## KAlSi2O6 (I41/a, leucite)
Experimental results
density: 2.48 g/cm³

## Cu3(CO3)2(OH)2 (azurite, specific gravity)
Experimental results
density: 3.8 g/cm³

## Rb2MnF4 (I4/mmm, K2NiF4 type, 293 K)
Experimental results
density: 3.95 g/cm³

## Ca3(PO4)2 (P21/c, α-TCP, theoretical density from cell)
Experimental results
density: 2.866 g/cm³

## NaAlSi3O8 (albite, natural mineral, Ab99An1, 298 K)
Experimental results
density: 2.606 g/cm³

## Al2SiO5 (andalusite, natural chiastolite, crystal density)
Experimental results
density: 3.145 g/cm³

## BrF4Sb2F11 (monoclinic, calculated from X-ray cell)
Experimental results
density: 3.72 g/cm³

## KCrO3Cl (312 K)
Experimental results
density: 2.497 g/cm³

## SrF2 (given as specific gravity)
Experimental results
density: 4.24 g/cm³

## Sn(H2PO4)2 (296 K)
Experimental results
density: 3.167 g/cm³

## Al2SiO5 (sillimanite)
Experimental results
density: 3.2 g/cm³

## Pb3GeAl10O20 (C2/m, X-ray density)
Experimental results
density: 5.17 g/cm³

## KH (Fm-3m, B1)
Experimental results
density: 1.47 g/cm³

## Zr (P63/mmc, hcp, 298 K)
Experimental results
density: 6.55 g/cm³

## (NH4)2SiF6 (cryptohalite, 298 K)
Experimental results
density: 2.011 g/cm³

## ReBr3 (monoclinic, 298 K)
Experimental results
density: 6.1 g/cm³